Experiments find that FeAs2 (Pnnm, marcasite type, longer of two Fe-As distances, for Fe-As) has a bond length of 2.37 Å.
Experiment gives La0.9Sr0.1FeO3 (orthorhombic perovskite, Fe-O1 bond, for Fe-O) a bond length of 1.9858 Å.
Experiments find that CdTe (tetrahedrally coordinated structure, for Cd-Te) has a bond length of 2.8 Å.
Experiments find that Na2Pd(CN)4(H2O)3 (first of two Pd environments, for Pd-C) has a bond length of 2 Å.